Measured properties

## Tm5Co6Sn18 (I41/acd, Sn1-xErxEr4Rh6Sn18 type, for Tm)
Experimental results
effective paramagnetic moment: 7.9 μB

## Cs2NaUCl6 (below 20 K, for U)
Experimental results
effective paramagnetic moment: 2.5 μB

## NdMg3 (Fm-3m, BiF3 type, Curie-Weiss fit above 200 K, for Nd, along [100])
Experimental results
effective paramagnetic moment: 3.6 μB

## V2.1Fe0.9Si (Pm-3n, β-W type, approximate; Curie-Weiss fit after subtracting V3Si susceptibility, for Fe)
Experimental results
effective paramagnetic moment: 1.2 μB

## Ho0.2Y0.8Rh2Si2 (polycrystal, for Ho)
Experimental results
effective paramagnetic moment: 11 μB

## KMnBr3 (Pnma, NH4CdCl3 type, for Mn, 86 K)
Experimental results
effective paramagnetic moment: 5.4 μB

## FeCl3 (Curie-Weiss fit, about 20 K to room temperature, for Fe)
Experimental results
effective paramagnetic moment: 5.7 μB

## Ce2(SO4)3(H2O)8 (from room-temperature susceptibility, Curie law without Weiss constant, for Ce, 298 K)
Experimental results
effective paramagnetic moment: 2.4 μB

## Mn2Ga5 (for Mn, 463 to 723 K)
Experimental results
effective paramagnetic moment: 2.5 μB

## EuS (for Eu)
Experimental results
effective paramagnetic moment: 7.9 μB

## Nd2(SO4)3(H2O)8 (for Nd)
Experimental results
effective paramagnetic moment: 3.8 μB

## CrCl3(H2O)6 (from molar susceptibility, diamagnetic correction neglected, for Cr)
Experimental results
effective paramagnetic moment: 4.1 μB

## UCr2Si2 (I4/mmm, ThCr2Si2 type, for U)
Experimental results
effective paramagnetic moment: 1.8 μB

## PuF4 (ZrF4 type, for Pu)
Experimental results
effective paramagnetic moment: 2.9 μB

## LiNiO2 (slightly Ni-rich Li1-zNi1+zO2, z about 0.027; fit 50 K to room temperature, for Ni)
Experimental results
effective paramagnetic moment: 1.8 μB

## UAl2 (Curie-Weiss fit from 20 to 800 °C, no diamagnetic correction, for U)
Experimental results
effective paramagnetic moment: 3 μB

## Gd3Al2 (for Gd)
Experimental results
effective paramagnetic moment: 8.2 μB

## UN (Fm-3m, for U)
Experimental results
effective paramagnetic moment: 3 μB

## Dy3Co11B4 (mean per Co atom, rare-earth contribution separated, for Co)
Experimental results
effective paramagnetic moment: 2.5 μB

## Sc2FeRu1.2Ir3.8B2 (for Fe)
Experimental results
effective paramagnetic moment: 4.8 μB

## NbO2 (for Nb, 295 K)
Experimental results
effective paramagnetic moment: 0.32 μB

## AgF2 (Pbca, orthorhombic, for Ag)
Experimental results
effective paramagnetic moment: 2 μB

## K4Cr(CN)6 (for Cr)
Experimental results
effective paramagnetic moment: 3.3 μB

## MnY4S7 (C2/m, monoclinic, Y5S7 type, for Mn)
Experimental results
effective paramagnetic moment: 5.7 μB